Values from experiment

ZrW2O8 (cubic, 100 K) | experimental | unit cell a = 9.17 Å
Fe3O4 (Fd-3m, magnetite (inverse spinel)) | experimental | unit cell a = 8.4 Å
TiN (fcc, 1773 K) | experimental | unit cell a = 4.31 Å
GdBa2HfO5.5 (Fm-3m) | experimental | unit cell a = 8.36 Å
Mg2Th (P63/mmc, C36, phase stable below 700 C) | experimental | unit cell a = 6.1 Å, c = 19.68 Å
Ba2FeSbO6 (P63/mmc, hexagonal BaTiO3 type) | experimental | unit cell a = 5.76 Å
BaCuSi2O6 (I41/acd, powder, colinowensite) | experimental | unit cell a = 9.98 Å, c = 22.29 Å
Yb (Fm-3m, fcc) | experimental | unit cell a = 5.48 Å
K2RuCl5(H2O) | experimental | unit cell a = 13.53 Å, b = 9.55 Å, c = 6.96 Å
MnAl2O4 (Fd-3m, galaxite (spinel)) | experimental | unit cell a = 8.27 Å
YFeZnO4 (R-3m, (1,1)-type) | experimental | unit cell a = 3.49 Å, c = 25.2 Å
PrRuSn3 (LaRuSn3 type) | experimental | unit cell a = 9.71 Å
Sr(H2O)6Cl2 (P321) | experimental | unit cell a = 7.9 Å, c = 4.1 Å
SrSnO3 (perovskite, cubic or pseudocubic perovskite cell) | experimental | unit cell a = 4.03 Å
CaSO4(H2O)0.5 (hemihydrate, trigonal average substructure cell) | experimental | unit cell a = 6.94 Å, c = 6.34 Å
LiFeGaF6 (P42/mnm, β, trirutile, high-temperature form) | experimental | unit cell a = 4.64 Å
RuSi (P213, FeSi type) | experimental | unit cell a = 4.7 Å
SnS (P213, cubic) | experimental | unit cell a = 11.6 Å
PrCu4Al (P6/mmm, CaCu5 type) | experimental | unit cell a = 5.19 Å, c = 4.18 Å
TlTmSe2 (R-3m, α-NaFeO2 type) | experimental | unit cell a = 4.15 Å, c = 23.19 Å
EuB6 (Pm-3m, CaB6 type) | experimental | unit cell a = 4.18 Å
Cu2S (chalcocite) | experimental | unit cell a = 15.25 Å, b = 11.88 Å, c = 13.49 Å
Al4Cr (P63/mmc, μ) | experimental | unit cell c = 24.7 Å
Ca(Dy0.5Nb0.5)O3 (perovskite, monoclinic) | experimental | unit cell a = 4.03 Å, b = 4.03 Å, c = 4.03 Å